Values from experiment

- CdBiSe2Br (orthorhombic): unit cell (experimental) a = 10.025 Å, b = 4.119 Å, c = 13.143 Å
- Cs3Sm2Br9 (R-3c, powder, Cs3Tl2Cl9 type): unit cell (experimental) a = 13.797 Å, c = 19.37 Å
- Cu5Bi48O59Cl31 (P-62m, subcell; true cell has doubled c): unit cell (experimental) a = 20.025 Å, c = 3.868 Å
- URe2 (hexagonal, phase stable above 180 C): unit cell (experimental) a = 5.444 Å, c = 8.578 Å
- VC (fcc, 1773 K): unit cell (experimental) a = 4.227 Å
- MnSeO4 (β, ZnSO4 type): unit cell (experimental) b = 9.23 Å
- YOF (Fm-3m, β, CaF2 type (C1)): unit cell (experimental) a = 5.36 Å
- Ru (P63/mmc, hcp, 293 K): unit cell (experimental) a = 2.706 Å, c = 4.282 Å
- Ga0.95Mn0.05As (film): unit cell (experimental) a = 5.672 Å
- NdNi9In2 (YNi9In2 type): unit cell (experimental) a = 8.262 Å, c = 4.847 Å
- Co0.25Mg0.75Al2O4 (Fd-3m, spinel, quenched from 1073 K): unit cell (experimental) a = 8.088 Å
- K0.5W0.5Ta0.5O3 (P4/mbm, tetragonal tungsten bronze): unit cell (experimental) a = 12.36 Å, c = 3.9 Å
- Na2Ce2Sr6(PO4)6(OH)2 (P-3, apatite): unit cell (experimental) a = 9.62 Å
- CuAlGeSe4 (tetragonal, cell with c = 1068.2 pm): unit cell (experimental) a = 5.575 Å
- Mn3(BO3)2 (jimboite): unit cell (experimental) a = 5.658 Å, b = 8.74 Å, c = 4.646 Å
- PuGe2 (I41/amd, ThSi2 type): unit cell (experimental) a = 4.1 Å